Experimental results

composition	resistivity (experimental) [μΩ cm]
Mo (polycrystal, soft-annealed, 1773 K)	43
Be (total resistivity, 99.9+% pure, along c, 600 K)	16
VB2 (hexagonal)	13
Pu (δ', 735 K)	102
CoFeNiPd (Fm-3m, polycrystal, fcc, as-cast)	9.6
LaB6 (read from a figure, 298 K)	11
Sn (polycrystal, cast, 293 K)	12
Sm (total resistivity, including residual, 80 K)	51